Si2S2Cl4 (monoclinic, 138 K) by measurement -> density 2 g/cm³
CuEr5Pb3Se11 (orthorhombic) by measurement -> density 7.6 g/cm³
Te (hexagonal, A8, 293 K) by measurement -> density 6.2 g/cm³
SnBr2 by measurement -> density 4.9 g/cm³
MgCO3(H2O)3 (nesquehonite) by measurement -> density 1.9 g/cm³
Hg2I2 (I4/mmm, tetragonal) by measurement -> density 7.7 g/cm³
Fe40Ni38Mo4B18 (amorphous) by measurement -> density 8 g/cm³
Al2O3 (ceramic, 99.9% alumina) by measurement -> density 4 g/cm³
Mo (printed as specific gravity) by measurement -> density 10 g/cm³
Au (listed as specific gravity) by measurement -> density 19 g/cm³
YPt2Al3 (Cmmm, YPt2Al3 type, X-ray density) by measurement -> density 8.9 g/cm³
Na2SO4 (thenardite) by measurement -> density 2.7 g/cm³
YbCl3(H2O)6 (288 to 298 K) by measurement -> density 2.6 g/cm³
MnS (α, green, cubic) by measurement -> density 4.1 g/cm³
CeSI (Pbca, α) by measurement -> density 5.4 g/cm³
NaHSi2O4(OH)2(H2O)2 (Pmna, kanemite) by measurement -> density 1.9 g/cm³
BaTiSi3O9 (benitoite, from specific gravity) by measurement -> density 3.6 g/cm³
Ni3Sn4 (298 K) by measurement -> density 8.7 g/cm³
Re (initial density of shock-compression samples) by measurement -> density 21 g/cm³
U by measurement -> density 19 g/cm³
Sn (beta, 293 K) by measurement -> density 7.3 g/cm³
Ge (diamond, marked variable and uncertain, 298 K) by measurement -> density 5.3 g/cm³
H2O (ice, 73 K) by measurement -> density 0.93 g/cm³
SiC (whiskers, mostly beta) by measurement -> density 3.2 g/cm³
W20O58 (P2/m, β-tungsten oxide (WO2.9), monoclinic) by measurement -> density 7.2 g/cm³
CeHoPbSi2S8 (trigonal, calculated from lattice parameters) by measurement -> density 4.5 g/cm³
KTaO3 (Pm-3m, cubic perovskite, calculated from crystal structure) by measurement -> density 7 g/cm³
Cu (298 K) by measurement -> density 9 g/cm³
CaMg(UO2)(CO3)3(H2O)12 (swartzite) by measurement -> density 2.3 g/cm³
Nb2C (P-3m1, Mo2C type) by measurement -> density 7.8 g/cm³
BaGa2Sb2 (orthorhombic, calculated from X-ray cell) by measurement -> density 6 g/cm³
Co2(NH3)10(O2)(HSO4)3(SO4) (P212121, 293 K) by measurement -> density 2.1 g/cm³